Values from experiment

[experimental] ZrO2 (monoclinic baddeleyite, mean, to 4-coordinated O, for Zr-O): bond length = 2.2 Å
[experimental] HgTe (F-43m, zinc blende, for Hg-Te): bond length = 2.8 Å
[experimental] Y0.6Pr0.4Ba2Cu3O7 (orthorhombic, Y-O(3) bond, shared Y/Pr site, for Y-O): bond length = 2.4 Å
[experimental] K2FeO4 (average Fe-O distance, for Fe-O): bond length = 1.6 Å
[experimental] Al2Th3 (P4/mbm, powder, tetragonal, for Th-Al): bond length = 3.2 Å
[experimental] Be2SiO4 (R-3, phenacite, mean of M1 tetrahedron, for Be-O): bond length = 1.6 Å
[experimental] Rb1.75Pt(CN)4(H2O)1.5 (monoclinic, for Pt-Pt): bond length = 2.9 Å
[experimental] BiOF (for Bi-O): bond length = 2.3 Å
[experimental] Sb2S2O (P-1, kermesite, shortest of several Sb-S distances, for Sb-S): bond length = 2.4 Å
[experimental] K2Cr2O7 (triclinic, terminal Cr-O bonds, for Cr-O): bond length = 1.6 Å
[experimental] BaTiO3 (tetragonal perovskite, shortest of three Ti-O distances, for Ti-O, 298 K): bond length = 1.9 Å
[experimental] KMnCl3(H2O)2 (shortest of several Mn-Cl distances, for Mn-Cl): bond length = 2.5 Å
[experimental] YGe2 (I41/amd, α-ThSi2 type, for Ge-Ge): bond length = 2.2 Å
[experimental] B (R-3m, β-rhombohedral, average over nearest neighbours in whole structure, for B-B): bond length = 1.8 Å
[experimental] Fe0.5Ni0.5As2 (Pnnm, marcasite/loellingite type, two of the six cation-anion bonds, for (Fe,Ni)-As, 298 K): bond length = 2.4 Å
[experimental] Hg0.75Re0.25Sr2Ca2Cu3O8 (Hg-1223, dumbbell (apical) bond, vacuum annealed, for Hg-O): bond length = 1.9 Å
[experimental] HgSb4S8 (livingstonite, shortest bond, second Sb site, for Sb-S): bond length = 2.4 Å
[experimental] NaIn(WO4)2 (P2/c, shortest of three In-O distances, for In-O): bond length = 2.1 Å
[experimental] Zr4Co4Ge7 (V-phase, Ge(3)-Ge(3) pair, for Ge-Ge): bond length = 2.5 Å
[experimental] BaF2 (Fm-3m, fluorite, for Ba-F): bond length = 2.7 Å
[experimental] YOCl (P4/nmm, PbFCl type, for Y-O): bond length = 2.3 Å
[experimental] TcP4 (r (orthorhombic), average, P atoms with three P neighbours, for P-P): bond length = 2.2 Å
[experimental] NaNO2 (Immm, I, for Na-O, 498 K): bond length = 2.5 Å
[experimental] Pt3Mn (atomically disordered, for Mn-Mn): bond length = 2.8 Å